Laboratory data

CoSi2 (film, 104 nm film on Si, As-implanted, annealed above 750 C, 298 K) | measured | resistivity 17 μΩ cm
Cu0.9047Pd0.0953 (400 K) | measured | resistivity 10.36 μΩ cm
Cu (annealed copper, 293 K) | measured | resistivity 1.72 μΩ cm
Mo (commercially pure, 298 K) | measured | resistivity 5.2 μΩ cm
Zr2Si (tetragonal) | measured | resistivity 49.4 μΩ cm
Ag (electrical conductivity, high-purity, approximate, 300 K) | measured | resistivity 1.47 μΩ cm
CeC2 | measured | resistivity 60 μΩ cm
Cu (pure, 293 K) | measured | resistivity 1.7 μΩ cm
Ta (99.96% pure, 293 K) | measured | resistivity 12.5 μΩ cm
Pt0.899Ir0.101 (Pt-10 wt% Ir, 293 K) | measured | resistivity 24.5 μΩ cm
Cu0.4178Pd0.5822 (350 K) | measured | resistivity 47.11 μΩ cm
Fe (Im-3m, alpha, bcc, 273 K) | measured | resistivity 8.9 μΩ cm
Cu0.903Zn0.097 (polycrystal, 293 K) | measured | resistivity 3.81 μΩ cm
Mg (99.97 wt% Mg, cast) | measured | resistivity 4.2 μΩ cm
PtO2 (possibly semimetal, 300 K) | measured | resistivity 600 μΩ cm
Hf (commercially pure, 0.2-3% Zr, 298 K) | measured | resistivity 33.7 μΩ cm
Pb (conductivity, cold pressed, 273 K) | measured | resistivity 20.4 μΩ cm
As (along c, 293 K) | measured | resistivity 35.6 μΩ cm
Zn (293 K) | measured | resistivity 5.43 μΩ cm
Pb (295 K) | measured | resistivity 20.9 μΩ cm
Ta (298 K) | measured | resistivity 13.5 μΩ cm
Mo0.66Re0.34 (1173 K) | measured | resistivity 58.8 μΩ cm
As (298 K) | measured | resistivity 33 μΩ cm
Li (solid at melting point, 453 K) | measured | resistivity 15.48 μΩ cm
Yb (600 K) | measured | resistivity 44 μΩ cm
TiB2 (hexagonal) | measured | resistivity 10 μΩ cm
Tb (polycrystal, residual resistivity subtracted, 200 K) | measured | resistivity 93 μΩ cm
Cu0.9Zn0.1 (annealed, 80 K) | measured | resistivity 2.3 μΩ cm
MoC | measured | resistivity 50 μΩ cm
Fe40Ni40P16B4 (amorphous) | measured | resistivity 150 μΩ cm
W (298 K) | measured | resistivity 5.26 μΩ cm
Np (β, 705 K) | measured | resistivity 108.9 μΩ cm